| formula | unit cell, experimental |
|---|---|
| TbNiAl2 (polycrystal, MgCuAl2 type) | a = 4.042 Å, b = 10.263 Å, c = 6.893 Å |
| TaV2 (Fd-3m, MgCu2 type) | a = 7.16 Å |
| K8Ge46 (Pm-3n, powder, type I clathrate) | a = 10.66 Å |
| BaSi2O5 (orthorhombic) | c = 13.531 Å |
| ZnGa2S4 (tetragonal) | a = 5.273 Å, c = 10.44 Å |
| Pr2SnS5 (orthorhombic, axis setting with a < b) | a = 7.819 Å, b = 11.214 Å, c = 3.964 Å |
| ZnSO4(H2O)7 (zinc-melanterite) | a = 14.04 Å, b = 6.51 Å, c = 10.99 Å |
| Ca2Mn(AsO4)2(H2O)2 (brandtite) | c = 5.66 Å |
| FeS2 (Pa-3, polycrystal, pyrite, natural mineral in ore) | a = 5.411 Å |
| UAlRu (P-62m) | c = 4.02 Å |
| Hg3In2Te6 (F-43m, sphalerite type, high-temperature modification, disordered) | a = 6.289 Å |
| Ba (Im-3m, bcc) | a = 5.05 Å |
| Cu9Ga4 (cubic) | a = 8.747 Å |
| ScFe2Si2 (HfFe2Si2 type) | a = 7.263 Å, b = 7.076 Å, c = 5.009 Å |
| URe2 (low-temperature orthorhombic, oC24) | a = 5.6 Å, b = 9.18 Å, c = 8.46 Å |
| Bi4Fe2O9 (tetragonal) | a = 12.102 Å, c = 17.865 Å |